## CaS (Fm-3m, NaCl type)
Measured results
linear thermal expansion coefficient: 12.2 10⁻⁶/K